Experimental results

Researchers measured NH4VO3 (orthorhombic) and found that its unit cell is a = 4.902 Å, b = 11.79 Å, c = 5.827 Å.